- TlBa2YCu2O7 (powder, Cu site, antiferromagnetically ordered state, for Cu, 4.2 K): hyperfine field (measured) 8.6 T
- Fe2.25Mn0.75Si (powder, B site, approximate, for Fe, 4.2 K): hyperfine field (measured) 29 T
- Gd0.8Nd0.2Fe4B4 (Gd site, below magnetic ordering temperature; rare-earth content actually 1+epsilon, for Gd): hyperfine field (measured) 25 T
- BaFe12O19 (P63/mmc, polycrystal, M-type hexaferrite (magnetoplumbite), 4f2 site, for Fe, 298 K): hyperfine field (measured) 52 T